Eu3Fe5O12 (garnet) | measured | saturation magnetisation 0.12 T
Ni | measured | saturation magnetisation 0.62 T
Fe0.866Al0.134 (slow-cooled to room temperature) | measured | saturation magnetisation 1.8 T
Mn1.2Fe1.8O4 (88 K) | measured | saturation magnetisation 0.58 T
MgFe2O4 | measured | saturation magnetisation 0.09 T
Fe74Si16.5Al9.5 (film, 298 K) | measured | saturation magnetisation 1 T
Bi0.1Y2.9Fe5O12 (film, garnet, epitaxial on (111) GGG, nominal composition) | measured | saturation magnetisation 0.17 T
FeBO3 (R-3c, calcite, weak ferromagnetic moment from canted sublattices, in the basal plane, 298 K) | measured | saturation magnetisation 0.011 T
Fe0.738Si0.172Al0.090 | measured | saturation magnetisation 0.89 T
Y3Fe5O12 (probably low temperature) | measured | saturation magnetisation 0.25 T
(Fe0.3Co0.5Ni0.2)95(Al0.3333Si0.6667)5 (polycrystal, fcc, cold-rolled and annealed at 1000 C) | measured | saturation magnetisation 1.5 T
EuO (cubic, 0 K) | measured | saturation magnetisation 2.4 T